Laboratory data

composition	monoclinic angle β (measured) [°]
Tl2Te3 (monoclinic)	133.16
P4S7	92.7
Mn77Fe4Si19 (K)	90.5
FeGe (monoclinic, slightly Ge-deficient)	103.6
Mg3Si2O5(OH)4 (clinochrysotile 2Mc1)	93.3
KAlSi3O8 (high sanidine)	116
Ba3Ce2(CO3)5F2 (cebaite-(Ce))	94.8
TlGaGeSe4 (monoclinic)	96.066
GdOOH (monoclinic)	108.9
CoSi2Se4 (monoclinic)	91.82
Na3Fe(PO4)(CO3) (bonshtedtite)	90.42
Ce2(SO4)3(H2O)4 (monoclinic)	134.2